[measured] V5Ge3 (P63/mcm, Mn5Si3 type): unit cell = a = 7.29 Å
[measured] MnTe (Fm-3m, B1, high-temperature modification, stable above 1040 C): unit cell = a = 6.03 Å
[measured] ZrC0.976 (ceramic, sample also contains free carbon): unit cell = a = 4.699 Å
[measured] LiNi(H2O)2(BP2O8)(H2O) (hexagonal): unit cell = a = 9.336 Å, c = 15.75 Å
[measured] Co (Fm-3m, fcc (α), 1671 K): unit cell = a = 3.621 Å
[measured] Cu31S16 (djurleite, orthorhombic cell): unit cell = a = 15.71 Å, b = 13.56 Å, c = 26.92 Å
[measured] Gd2(SO4)3(H2O)8 (monoclinic): unit cell = a = 18.303 Å, b = 6.74 Å, c = 13.539 Å
[measured] K2Nb1.88Ti0.10Zr0.02Si4O13.88F0.12 (P4bm, rippite): unit cell = a = 8.739 Å, c = 8.128 Å
[measured] V6Ni16Si7 (Fm-3m, G phase, Mg6Mn23 type): unit cell = a = 11.13 Å
[measured] CuCl (high-temperature form, above 412 C): unit cell = a = 3.91 Å, c = 6.42 Å
[measured] HgAl2S4 (I-4): unit cell = a = 5.48 Å, c = 10.2 Å
[measured] Cu2Se (berzelianite, cubic): unit cell = a = 5.85 Å